Reported measurements

| composition | Young's modulus [GPa], measured |
|---|---|
| Cu | 132 |
| Ta | 187 |
| Fe (polycrystal, drawn, 298 K) | 204.65 |
| Cu (derived from tabulated single-crystal compliances, along [100]) | 66 |
| SiC (whisker, in tension along its length, 298 K) | 483 |
| Mg65Cu25Tb10 (amorphous) | 48 |
| Mg (hexagonal, along c) | 50.37 |
| HfCoSb (polycrystal, half-Heusler) | 192 |
| Rb (Im-3m, bcc, annealed, 300 K) | 2.35 |
| Ti (commercially pure, grade 2, 293 K) | 106 |
| SiC (ceramic, hot-pressed with 1 vol% Y2O3, about 96% dense) | 492 |
| W (bcc, 2273 K) | 285 |